Values from experiment

## Si (trap E40', apparent activation energy, for TiH complex)
Experimental results
defect level below the conduction band: 0.07 eV

## Si (acceptor, group V donor paired with vacancy, electron-irradiated, for donor-vacancy complex (E-centre))
Experimental results
defect level below the conduction band: 0.4 eV

## Si (donor, pair axis <111>, for Mn-B pair)
Experimental results
defect level below the conduction band: 0.53 eV

## Si0.95Ge0.05 (film, -/-- transition, relaxed epilayer, n-type Sb-doped, apparent activation energy, for Ge-vacancy pair)
Experimental results
defect level below the conduction band: 0.29 eV